Laboratory data

Tl2Ba2Ca2Cu3O10 (film, Tl-2223, Ag doped, approximate, on MgO) by measurement -> superconducting temperature 120 K
Bi0.05In0.95 (α) by measurement -> superconducting temperature 4.7 K
YBa2Cu3O6.4 (after local oxygen ordering; 0 K before) by measurement -> superconducting temperature 20 K
Ag1.2Mo6Se8 (Mo6PbS8 type (hR15)) by measurement -> superconducting temperature 5.9 K
Bi1.8Pb0.2Ba1.75Ti0.25Ca2Cu3O10 (ceramic, midpoint of resistive transition, nominal composition) by measurement -> superconducting temperature 122 K
Hg0.9Ba2CuO4 (1201, midpoint, as-synthesised) by measurement -> superconducting temperature 81 K
RuSr2Gd1.5Ce0.5Cu2O10 (ceramic, onset, oxygen-deficient (10-delta), zero field) by measurement -> superconducting temperature 37 K
Nb0.70Ta0.30 by measurement -> superconducting temperature 6.9 K